Experimental results

Mg2CO3(OH)2(H2O)3 (C2, artinite) | experimental | density 2 g/cm³
Sn (white, specific gravity relative to water, 293 K) | experimental | density 7.3 g/cm³
Al2O3 (R-3c, sapphire (corundum), 298 K) | experimental | density 4 g/cm³
SO2(NHAg)2 (P21/c) | experimental | density 4.5 g/cm³
Ti50Cu50 (amorphous) | experimental | density 6.2 g/cm³
BaSnO3 | experimental | density 7.2 g/cm³
TaB (orthorhombic, 298 K) | experimental | density 14 g/cm³
Cr2S3 (at STP) | experimental | density 3.8 g/cm³
NaI (initial density of shock specimen) | experimental | density 3.6 g/cm³
Na (Im-3m, bcc) | experimental | density 0.97 g/cm³
Li3PO4 (Pmn21, lithiophosphate) | experimental | density 2.5 g/cm³
CsCd4Ga5Se12 (hexagonal setting of rhombohedral cell, calculated from X-ray cell) | experimental | density 5.3 g/cm³